When Na4SiO4 is measured, the heat of fusion is 58 kJ/mol.

Researchers measured Na2CO3 and found that its heat of fusion is 31 kJ/mol.

Researchers measured SnS (β) and found that its heat of fusion is 32 kJ/mol.

When P4 is measured, the heat of fusion is 2.5 kJ/mol.

When HgBr2 is measured, the heat of fusion is 18 kJ/mol.

When Na2SO4 (I) is measured, the heat of fusion is 24 kJ/mol.

Researchers measured Mg(NO3)2(H2O)6 (monoclinic) and found that its heat of fusion is 41 kJ/mol.

When CaMgSi2O6 (diopside) is measured, the heat of fusion is 138 kJ/mol.

Researchers measured Tb and found that its heat of fusion is 10 kJ/mol.

When CsI (CsCl type) is measured, the heat of fusion is 26 kJ/mol.

Researchers measured MgO and found that its heat of fusion is 78 kJ/mol.

When Ga is measured, the heat of fusion is 5.6 kJ/mol.

When Hg (solid) is measured, the heat of fusion is 2.4 kJ/mol.

Researchers measured OsO4 and found that its heat of fusion is 14 kJ/mol.

When FeS is measured, the heat of fusion is 32 kJ/mol.

When CaAl2Si2O8 (anorthite) is measured, the heat of fusion is 121 kJ/mol.